NH2OH (solid, orthorhombic) by measurement -> unit cell a = 7.29 Å, b = 4.39 Å, c = 4.88 Å
Y3Fe27.4V1.6 (Nd3(Fe,Ti)29 type) by measurement -> unit cell a = 10.56 Å, b = 8.482 Å, c = 9.656 Å